Measured properties

| formula | refractive index, experimental |
|---|---|
| SiO2 (quartz, single average value, 298 K) | 1.6 |
| PbSiO3 (Pc, at 589 nm, alamosite, middle principal value) | 2 |